Researchers measured TiC (Fm-3m, NaCl type, 298 to 1273 K) and found that its linear thermal expansion coefficient is 7.7 10⁻⁶/K.
When Pr0.9Sr0.1Co0.2Fe0.8O3 (ceramic, orthorhombic perovskite, in air, oxygen content 3-delta, 373 to 973 K) is measured, the linear thermal expansion coefficient is 13.8 10⁻⁶/K.
When GaN (P63mc, film, wurtzite, on sapphire, along a, 300 to 350 K) is measured, the linear thermal expansion coefficient is 3.8 10⁻⁶/K.
Researchers measured Ti (polycrystal, commercially pure 99.5 wt% Ti, annealed, 294 to 811 K) and found that its linear thermal expansion coefficient is 9.8 10⁻⁶/K.
When ThSiO4 (α, tetragonal, along a, 298 K) is measured, the linear thermal expansion coefficient is 2.2 10⁻⁶/K.
When U (α, 273 to 573 K) is measured, the linear thermal expansion coefficient is 16.43 10⁻⁶/K.
When U (293 to 573 K) is measured, the linear thermal expansion coefficient is 16.4 10⁻⁶/K.
Researchers measured CaMgSiO4 (monticellite, along c) and found that its linear thermal expansion coefficient is 7.6 10⁻⁶/K.